LaNiC2 has no forbidden gap: it is a metal.

LaPd3 is a metal, with no forbidden gap.